Experimental results

According to lab measurements, MnFe2O4 (Fd-3m, spinel) has a unit cell of a = 8.516 Å.
In the laboratory, AlAs (F-43m, zinc blende) shows a unit cell of a = 5.656 Å.
According to lab measurements, DyMn2O5 (298 K) has a unit cell of c = 5.688 Å.
According to lab measurements, ErAsO4 (I41/amd, zircon) has a unit cell of a = 7.02 Å, c = 6.276 Å.
In the laboratory, Ni3Sn (P63/mmc, D0_19, below 900 C form) shows a unit cell of a = 5.28 Å, c = 4.23 Å.
In the laboratory, C (α-carbyne, hexagonal) shows a unit cell of a = 8.94 Å, c = 15.36 Å.
According to lab measurements, FePO4 (β-CrPO4 type, high-pressure form) has a unit cell of a = 5.227 Å, b = 7.77 Å, c = 6.322 Å.
According to lab measurements, Hf2Rh (Fd-3m, Ti2Ni type, nominal 30 at% Rh, 500 ppm oxygen, quenched from 1200 C) has a unit cell of a = 12.325 Å.
In the laboratory, MnP4 (triclinic 2-layer (2L), 298 K) shows a unit cell of a = 5.862 Å.
In the laboratory, LaFeO3 (powder) shows a unit cell of a = 5.568 Å, b = 7.861 Å, c = 5.56 Å.
In the laboratory, C18AlCl3.3 (stage 2 graphite intercalation compound, c-axis identity period (layer repeat)) shows a unit cell of c = 12.83 Å.
In the laboratory, VAs (MnP type (B31), Pbnm setting) shows a unit cell of a = 6.317 Å, b = 5.879 Å, c = 3.334 Å.